Cr23C6 (298 to 898 K) by measurement -> thermal conductivity 0.18 W/(cm K)
Zr (900 K) by measurement -> thermal conductivity 0.23 W/(cm K)
CsBr (295 K) by measurement -> thermal conductivity 0.0088 W/(cm K)
CdSe (300 K) by measurement -> thermal conductivity 0.09 W/(cm K)
Al (70 K) by measurement -> thermal conductivity 5 W/(cm K)
In (polycrystal, rolled and annealed foil, 150 um thick, 300 K) by measurement -> thermal conductivity 0.7 W/(cm K)
Y3Fe5O12 (200 K) by measurement -> thermal conductivity 0.11 W/(cm K)
Si (n-type, float-zone, high purity, along [111], 600 K) by measurement -> thermal conductivity 0.64 W/(cm K)
SiC (P63mc, 4H, in the basal plane, 298 K) by measurement -> thermal conductivity 3.7 W/(cm K)
Zn (100 K) by measurement -> thermal conductivity 1.3 W/(cm K)
Er (polycrystal, provisional value, 298.2 K) by measurement -> thermal conductivity 0.14 W/(cm K)
BeO (ceramic, 98% BeO) by measurement -> thermal conductivity 2.5 W/(cm K)
Al (purity at least 99.9%, 5 K) by measurement -> thermal conductivity 38 W/(cm K)
Ag (373.2 K) by measurement -> thermal conductivity 4.3 W/(cm K)
Bi (in the basal plane, 298 K) by measurement -> thermal conductivity 0.093 W/(cm K)
InP (lattice part, 298 K) by measurement -> thermal conductivity 0.8 W/(cm K)
Cr (500 K) by measurement -> thermal conductivity 0.85 W/(cm K)
Ni (at least 99.9% pure, 800 K) by measurement -> thermal conductivity 0.67 W/(cm K)
NbC0.709 (ceramic, pressed and sintered, 298.2 K) by measurement -> thermal conductivity 0.09 W/(cm K)
TiO2 (273 K) by measurement -> thermal conductivity 0.09 W/(cm K)
Zn0.9Cd0.1Sb (total, annealed at 450-500 C) by measurement -> thermal conductivity 0.013 W/(cm K)
W (298 K) by measurement -> thermal conductivity 1.8 W/(cm K)
FeSi (along [210], 1173 K) by measurement -> thermal conductivity 0.11 W/(cm K)
SiC (4H) by measurement -> thermal conductivity 5 W/(cm K)